Experimental results

- YC2 (I4/mmm, polycrystal, CaC2 type, 293 K): Seebeck coefficient (measured) -4.9 μV/K
- Nb3Al (ceramic, sintered): Seebeck coefficient (measured) -23 μV/K
- Pb0.999In0.001Te0.999I0.001 (polycrystal, 7.6e+18 carriers per cm³, n-type, spark plasma sintered, 300 K): Seebeck coefficient (measured) -155 μV/K
- Th (1000 K): Seebeck coefficient (measured) -14 μV/K